Experiments find that BeAl2O4 (theoretical density) has a density of 3.7 g/cm³.
Experiments find that Pu (298.2 K) has a density of 20 g/cm³.
Experiment gives AsSbS3 (getchellite) a density of 3.9 g/cm³.
Experiments find that Pd17Se15 (palladseite, synthetic) has a density of 8.3 g/cm³.
Experiments find that W0.64N (P63/mmc, δ_H^III, calculated from lattice constants, approximate composition) has a density of 11 g/cm³.
Experiments find that Al2SiO5 (Pnma, sillimanite, printed as specific gravity) has a density of 3.2 g/cm³.
Experiments find that ZrO2 (cubic) has a density of 6.3 g/cm³.
Experiment gives Y2S3 (monoclinic) a density of 3.9 g/cm³.
Experiments find that Na2B(OH)4Cl (teepleite) has a density of 2.1 g/cm³.
Experiment gives K8Al8Si40O96(H2O)24 (Cmcm, mordenite, from X-ray cell) a density of 2.1 g/cm³.
Experiments find that MgAlBO4 (sinhalite) has a density of 3.4 g/cm³.
Experiments find that CuCl2(H2O)2 has a density of 2.5 g/cm³.
Experiment gives NH4Fe3(SO4)2(OH)6 (ammoniojarosite) a density of 3 g/cm³.
Experiment gives BeAl2O4 (chrysoberyl, specific gravity of mineral) a density of 3.7 g/cm³.
Experiments find that Al2O3 (sapphire, 298 K) has a density of 4 g/cm³.
Experiment gives UO2 (Fm-3m, fluorite, very pure sample) a density of 11 g/cm³.
Experiments find that CuI (marshite) has a density of 5.7 g/cm³.
Experiment gives KTeF5 (Pbcm, 298 K) a density of 3.5 g/cm³.
Experiment gives Al(WO4)(OH)(H2O) (anthoinite) a density of 4.8 g/cm³.
Experiment gives Yb2Si2O7 (C2/m) a density of 6.2 g/cm³.
Experiment gives AgCrSnS4 (Fd-3m, spinel) a density of 4.8 g/cm³.
Experiment gives KCl (sylvite, 298 K) a density of 2 g/cm³.
Experiments find that TiBe12 (ceramic) has a density of 2.3 g/cm³.
Experiments find that LiY(MoO4)2 (scheelite) has a density of 4.7 g/cm³.
Experiment gives Na6.91Ag1.09Ge4Se10 (monoclinic, X-ray density) a density of 4.1 g/cm³.
Experiment gives TiO2 (I41/amd, anatase) a density of 3.8 g/cm³.
Experiments find that LaCl3 (hexagonal, Ce-doped scintillator crystal) has a density of 3.9 g/cm³.
Experiments find that Te3Cl2 (P21/c) has a density of 5 g/cm³.
Experiments find that Mg2SiO4 (γ, 298 K) has a density of 3.5 g/cm³.
Experiments find that La4Ge3S12 (rhombohedral, calculated from X-ray cell) has a density of 4.4 g/cm³.
Experiment gives K2Cd(SO4)2(H2O)2 (triclinic, 288 K) a density of 2.9 g/cm³.
Experiment gives Mn2O3 (bixbyite, 298 K) a density of 5 g/cm³.